Reported measurements

## ErAu2 (I4/mmm)
Experimental results
Néel temperature: 6.7 K

## MnBi6Te10
Experimental results
Néel temperature: 11 K

## CuCrS2 (R-3m, rhombohedral)
Experimental results
Néel temperature: 39 K

## CeNiGe2 (upper of two listed transitions)
Experimental results
Néel temperature: 4 K

## CrS (C2/c, monoclinic)
Experimental results
Néel temperature: 450 K

## Dy (upper limit of helical antiferromagnetic phase)
Experimental results
Néel temperature: 174 K

## MnSiO3 (rhodonite)
Experimental results
Néel temperature: 7 K

## Fe2As (P4/nmm)
Experimental results
Néel temperature: 368 K

## Co0.4Mn1.6P (approximate)
Experimental results
Néel temperature: 80 K

## PuPd3
Experimental results
Néel temperature: 25 K

## FeO
Experimental results
Néel temperature: 185 K

## MnS (fcc Mn lattice)
Experimental results
Néel temperature: 165 K

## TlCo2Se2 (I4/mmm, ThCr2Si2 type)
Experimental results
Néel temperature: 85 K

## Li2IrO3
Experimental results
Néel temperature: 15 K

## NdRu2Ge2 (ferromagnetic below 10 K)
Experimental results
Néel temperature: 17 K

## Cr0.993Mn0.007
Experimental results
Néel temperature: 448 K